RbCr(SO4)2(H2O)12 (cubic) was studied experimentally, and its density equals 1.9 g/cm³. As measured, BaCO3 (witherite) is found to have a density of 4.3 g/cm³.